According to lab measurements, Dy (transition to helical order above) has a Curie temperature of 85 K.